- Pt0.823Ru0.177: density (experimental) 19.94 g/cm³
- Ba2Mn2Fe12O22 (Y-type hexaferrite): density (experimental) 5.38 g/cm³
- FeAsO4(H2O)3.5 (kankite): density (experimental) 2.7 g/cm³
- Er (given as specific gravity): density (experimental) 9.045 g/cm³
- Fe2TiO4 (ulvöspinel): density (experimental) 4.8 g/cm³
- U (theoretical density, 298 K): density (experimental) 19.04 g/cm³
- K2PtCl6 (cubic, 298 K): density (experimental) 3.5 g/cm³
- Al2O3 (ceramic, hot isostatically pressed, medical grade): density (experimental) 3.98 g/cm³
- PbCl2 (Pnma, cotunnite, calculated from cell): density (experimental) 5.908 g/cm³
- CaZn2Si2O7(H2O) (junitoite, specific gravity of mineral): density (experimental) 3.5 g/cm³
- NbB (Cmcm, Bf, orthorhombic): density (experimental) 7.6 g/cm³
- CsGaSnS4 (α, orthorhombic, calculated from X-ray cell): density (experimental) 3.699 g/cm³
- YB4 (P4/mbm, UB4 type): density (experimental) 4.32 g/cm³
- Na3HP2O7(H2O)9 (P21/c): density (experimental) 1.78 g/cm³
- CuCN (given as specific gravity): density (experimental) 2.9 g/cm³
- Sr(NO3)2 (288 to 298 K): density (experimental) 2.99 g/cm³